Values from experiment

La2.64Dy1.36Ge3S12 (trigonal) | measured | unit cell a = 19.287 Å, c = 7.95 Å
CoAs2 (Co-safflorite, monoclinic deformed marcasite, 299 K) | measured | unit cell a = 5.049 Å, b = 5.872 Å, c = 3.127 Å
Ag0.9539Ge0.0461 (α solid solution) | measured | unit cell a = 4.086 Å
La0.67Ba0.33Mn0.6Ni0.4O3 (ceramic, orthorhombic perovskite) | measured | unit cell a = 5.46 Å, b = 7.74 Å, c = 5.49 Å
CaCl2 (orthorhombic) | measured | unit cell a = 6.253 Å, b = 6.443 Å, c = 4.208 Å
NdCu3Fe4O12 (Im-3, cubic AA'3B4O12-type perovskite) | measured | unit cell a = 7.348 Å
UNi5 (face-centered cubic) | measured | unit cell a = 6.783 Å
LaNiO3 (R-3c, trigonal) | measured | unit cell a = 5.453 Å, c = 13.101 Å
Be2V (P63/mmc, MgZn2 type (C14)) | measured | unit cell a = 4.394 Å, c = 7.144 Å
ThW12O36 (cubic tungsten bronze) | measured | unit cell a = 3.821 Å
Ca0.93Y0.02Ti0.67Al0.25Fe0.02Mg0.02SiO5 (titanite, natural, moderately radiation-damaged, 298 K) | measured | unit cell a = 7.051 Å, b = 8.724 Å, c = 6.565 Å
Sr3Tb(PO4)3 (I-43d, powder, eulytite) | measured | unit cell a = 10.109 Å
VPt3 (I4/mmm, TiAl3 type (DO22)) | measured | unit cell a = 3.86 Å
SiC (R3m, 15R) | measured | unit cell a = 3.079 Å, c = 37.78 Å
MnS (F-43m, zincblende, red form, 298 K) | measured | unit cell a = 5.6 Å
Th2Fe17 (Th2Fe17 type, monoclinic) | measured | unit cell a = 9.68 Å, b = 8.56 Å, c = 6.46 Å
Cs2DyCl5 (powder, Cs2DyCl5 type) | measured | unit cell a = 15.233 Å, b = 9.549 Å, c = 7.497 Å
CaCO3 (vaterite, proposed triclinic cell, C-centred C-1 setting) | measured | unit cell a = 12.17 Å, b = 7.12 Å, c = 25.32 Å
O (cubic) | measured | unit cell a = 6.84 Å
Fe57.3Nb26.7Ni15.9 (P63/mmc, C14 Laves) | measured | unit cell a = 4.801 Å, c = 7.804 Å
KGaSi3O8 (low microcline, 298 K) | measured | unit cell a = 8.66 Å, b = 13.046 Å, c = 7.274 Å
KCa3Al2(SiO4)(Si2O7)(PO4) (levantite) | measured | unit cell a = 12.101 Å, b = 5.11 Å, c = 10.825 Å
Ni(NH3)6Br2 (Fm-3m, K2PtCl6 type (J1_1)) | measured | unit cell a = 10.4 Å
MoO2.4F0.6 (Pm-3m, cubic ReO3 structure) | measured | unit cell a = 3.842 Å
U(SO4)2(H2O)4 | measured | unit cell a = 14.66 Å, b = 11.09 Å, c = 5.68 Å
Eu2O3 (cubic) | measured | unit cell a = 10.84 Å
Y0.4Si10Al2O0.8N15.2 (P31c, α'-sialon (α-Si3N4 type)) | measured | unit cell a = 7.81 Å, c = 5.69 Å
Mn0.337Pd0.663 (β2, f.c. tetragonal) | measured | unit cell a = 3.817 Å
NaBO2 | measured | unit cell a = 11.925 Å, c = 6.439 Å
Pb7Sb4S13 (orthorhombic) | measured | unit cell a = 23.488 Å, b = 25.22 Å, c = 4.082 Å
K2S2O6 (P321, K1_1 type) | measured | unit cell a = 9.785 Å, c = 6.295 Å
FeSb2 (marcasite type) | measured | unit cell c = 6.55 Å